Measured properties

Pb4SiO6 (incongruent, approximate) | measured | melting point 725 °C
NaHg (incongruent (peritectic)) | measured | melting point 212 °C
Al2O3 | measured | melting point 2035 °C
SnCl4 | measured | melting point -33 °C
SeCl4 (in sealed tube) | measured | melting point 305 °C
W | measured | melting point 3380 °C
Pd3Si | measured | melting point 1070 °C
NaPO3 | measured | melting point 627.6 °C